Experimental results

compound & method & linear thermal expansion coefficient [10⁻⁶/K] \\
\hline
Zr0.869Ti0.126Hf0.005 (polycrystal, forged alloy, 156 K) & experiment & 3.97 \\
Si3N4 (ceramic, with 6% CeO2 additive, 298 to 699 K) & experiment & 2.5 \\
Zr2O(PO4)2 (ceramic, β, along a) & experiment & 5 \\
PuO2 (300 K) & experiment & 6.7 \\